Experimental results

Experiment gives EuBO3 (powder, vs EuF3, for Eu, 298 K) an isomer shift of 0.537 mm/s. Experiments find that Gd2O3 (cubic, 24d site, relative to 155Eu/154SmPd3 source at 12 K, for Gd, 12 K) has an isomer shift of 0.51 mm/s. Experiments find that Ru(NH3)6Cl3 (relative to Ru metal, for Ru, 4.2 K) has an isomer shift of -0.49 mm/s. Experiment gives Cu2GeTe3 (relative to ZnTe, for Te, 130 K) an isomer shift of 0.11 mm/s. Experiment gives SnTe (relative to alpha-Sn, for Sn) an isomer shift of 1.2 mm/s. Experiment gives SbSI (against SnO2 (121Sn source), for Sb, 77 K) an isomer shift of -14.2 mm/s. Experiments find that YbTe (against ZnTe source, for Te, 77 K) has an isomer shift of 1.3 mm/s. Experiment gives Sm2O3 (149Sm, against SmF3, for Sm) an isomer shift of 0.04 mm/s. Experiments find that Pd (dilute 57Fe impurity in host metal, relative to metallic iron, for Fe, 298 K) has an isomer shift of 0.183 mm/s. Experiments find that Na2NiFeF7 (relative to metallic iron at 300 K, for Fe, 300 K) has an isomer shift of 0.444 mm/s. Experiment gives Fe2B (polycrystal, bct, against alpha-Fe, nanocrystalline phase in crystallized Fe78Si9B13, for Fe) an isomer shift of 0.14 mm/s. Experiment gives EuS (Fm-3m, rock-salt, against Eu3+ in samarium oxide, Eu-151 21.6 keV, for Eu) an isomer shift of -12.5 mm/s. Experiment gives CoFeF5(H2O)2 (Fe3+ site, relative to metallic iron at RT, for Fe, 297 K) an isomer shift of 0.43 mm/s. Experiments find that Fe4N (film, γ', relative to pure iron; 34 T sextet, for Fe, 298 K) has an isomer shift of 0.24 mm/s. Experiment gives NaFe9Mn3Si12O31(OH)13 (howieite, relative to Fe metal; site B, octahedral Fe3+, for Fe, 298 K) an isomer shift of 0.4 mm/s. Experiment gives FeHf2 (Fd-3m, Ti2Ni type, relative to alpha-Fe, for Fe, 298 K) an isomer shift of -0.12 mm/s.